{"formula": "TaSi2 (298 K)", "source": "lab-measured", "work function [eV]": 4.7}
{"formula": "AgAsS2 ((100) face, cleaved facet)", "source": "lab-measured", "work function [eV]": 5.7}
{"formula": "Co", "source": "lab-measured", "work function [eV]": 4.8}
{"formula": "ThB6 (Richardson constant 0.3 A/cm2K2)", "source": "lab-measured", "work function [eV]": 2.9}
{"formula": "ZnO ((0001) face, field evaporated surface)", "source": "lab-measured", "work function [eV]": 3.1}
{"formula": "Ca12Al14O33 (electron-doped electride C12A7:e-, surface filed in vacuum)", "source": "lab-measured", "work function [eV]": 2.4}
{"formula": "Ti (clean surface in vacuum)", "source": "lab-measured", "work function [eV]": 4}
{"formula": "ZrC", "source": "lab-measured", "work function [eV]": 3.4}
{"formula": "Pt ((111) face, fcc)", "source": "lab-measured", "work function [eV]": 5.9}
{"formula": "Pt", "source": "lab-measured", "work function [eV]": 5.4}
{"formula": "Si ((111) face, n-type)", "source": "lab-measured", "work function [eV]": 4.7}
{"formula": "ThO2 (Richardson constant A = 0.016 A/cm2/K2)", "source": "lab-measured", "work function [eV]": 2.9}
{"formula": "Re (P63/mmc, (0001) face, hcp, highest reported value)", "source": "lab-measured", "work function [eV]": 5.5}
{"formula": "Au (approximate value)", "source": "lab-measured", "work function [eV]": 5.3}
{"formula": "Ni (film, relative to Ag standard at 4.33 eV)", "source": "lab-measured", "work function [eV]": 5}
{"formula": "Ca (Fm-3m, fcc)", "source": "lab-measured", "work function [eV]": 2.9}
{"formula": "Fe (average of many determinations)", "source": "lab-measured", "work function [eV]": 4.3}
{"formula": "Re (P63/mmc, polycrystal, hcp, approximate)", "source": "lab-measured", "work function [eV]": 5}
{"formula": "Ca12Al14O33 (electride form C12A7:e-, electron-doped, approximate value)", "source": "lab-measured", "work function [eV]": 2.4}
{"formula": "C (graphene, bare graphene electrode)", "source": "lab-measured", "work function [eV]": 4.3}
{"formula": "Pr0.12La0.88B6 (effective thermionic work function, activated at 1923 K, bulk composition, 1873 K)", "source": "lab-measured", "work function [eV]": 2.9}
{"formula": "W (Richardson constant 70 A/cm2K2)", "source": "lab-measured", "work function [eV]": 4.5}
{"formula": "Ag (mean of scattered literature measurements)", "source": "lab-measured", "work function [eV]": 4.3}
{"formula": "LaB6 (thermionic cathode)", "source": "lab-measured", "work function [eV]": 2.4}
{"formula": "InSb (300 K)", "source": "lab-measured", "work function [eV]": 4.8}
{"formula": "Te", "source": "lab-measured", "work function [eV]": 4.8}
{"formula": "B2O3", "source": "lab-measured", "work function [eV]": 4.7}
{"formula": "Ag (Fm-3m, fcc (A1))", "source": "lab-measured", "work function [eV]": 4.5}
{"formula": "GaAs", "source": "lab-measured", "work function [eV]": 4.8}
{"formula": "Bi", "source": "lab-measured", "work function [eV]": 4.2}
{"formula": "Pd ((111) face, clean metal)", "source": "lab-measured", "work function [eV]": 6}
{"formula": "W (film, capacitor top electrode)", "source": "lab-measured", "work function [eV]": 4.8}